| formula | unit cell, measured |
|---|---|
| S6(NH)2 (1,5-isomer, orthorhombic) | a = 7.386 Å, c = 12.828 Å |
| NaAl(WO4)2 | a = 9.632 Å, b = 5.373 Å, c = 12.979 Å |
| CsSc(B2P3O11(OH)3) (orthorhombic) | a = 13.064 Å |
| ZnLu2S4 (olivine type) | a = 13.183 Å |
| CaHPO4(H2O)2 (brushite) | a = 6.361 Å, b = 15.191 Å, c = 5.814 Å |
| GdCrTiO5 | a = 7.45 Å, b = 8.59 Å, c = 5.785 Å |
| Ti66.6Al21.5Nb10.2Si1.7 (P63/mmc, α2, phase within two-phase alloy, composition by EDS, along c) | c = 4.65 Å |
| TmPd2Ge (YPd2Si type) | a = 7.254 Å, b = 7.045 Å, c = 5.523 Å |
| TiAu4 (I4/m, NiMo4 type) | a = 6.459 Å |
| CuNa4(P3O9)2(H2O)4 | a = 7.907 Å, b = 8.364 Å, c = 7.122 Å |
| In6Se7 (monoclinic) | a = 9.43 Å, b = 4.063 Å, c = 18.378 Å |
| Ni2SiO4 (Fd-3m, γ (spinel), 296 K) | a = 8.043 Å |
| ThWB4 (monoclinic cell) | a = 12.25 Å, b = 3.75 Å, c = 6.14 Å |
| Zr5Ga3 (P63/mcm, Mn5Si3 type) | a = 8.04 Å |
| SmRe2 (P63/mmc, MgZn2 type (C14)) | c = 8.804 Å |
| Au3Er3Sb4 (I-43d, Au3Y3Sb4 type) | a = 9.768 Å |
| TiS3 (monoclinic, ZrSe3 type B, first setting, unique axis c along chains) | a = 4.973 Å, b = 8.714 Å, c = 3.433 Å |
| Cd2V2O7 | a = 7.088 Å, b = 9.091 Å, c = 4.963 Å |
| CuS (covellite) | a = 3.792 Å, c = 16.34 Å |
| HfS2 (P-3m1, CdI2 type) | a = 3.625 Å, c = 5.846 Å |
| TiC0.80 (fcc) | a = 4.32 Å |
| MgO (fcc, 1773 K) | a = 4.306 Å |
| NaCl (cubic, 291 K) | a = 5.638 Å |
| Ba7.79Ga14.81Si31.40 (polycrystal, clathrate, 298 K) | a = 10.545 Å |